Values from experiment

## CaMoO4 (298 K)
Measured results
formation enthalpy: -372.3 kcal/mol